Reported measurements

[measured] TiO2 (P42/mnm, rutile, n-type, deduced from Seebeck data, along c, 298 K): electron mobility = 0.56 cm²/(V s)
[measured] SiC (4H, along c, 298 K): electron mobility = 1200 cm²/(V s)
[measured] CdSc2S4 (Fd-3m, 1.4e+14 carriers per cm³, spinel, n-type, Li-doped): electron mobility = 41 cm²/(V s)
[measured] Si (typical value, low doping, 300 K): electron mobility = 1350 cm²/(V s)
[measured] InP (1.3e+16 carriers per cm³, undoped, n-type, LEC-grown, Hall): electron mobility = 3740 cm²/(V s)
[measured] CdTe (maximum value): electron mobility = 1100 cm²/(V s)
[measured] SnO2 (film, F-doped, spray pyrolysis, resistivity 4.1e-4 ohm cm): electron mobility = 44 cm²/(V s)
[measured] GaAs (film, epitaxial layer, peak value versus temperature, Hall, 60 K): electron mobility = 40000 cm²/(V s)
[measured] GaAs (7e+15 carriers per cm³, undoped, vapor-phase epitaxy, 300 K): electron mobility = 7200 cm²/(V s)
[measured] CuInS2: electron mobility = 200 cm²/(V s)
[measured] Ga2O3 (film, n-type epitaxial film, highest reported, Hall): electron mobility = 184 cm²/(V s)
[measured] CuInS2 (I-42d, chalcopyrite, n-type): electron mobility = 300 cm²/(V s)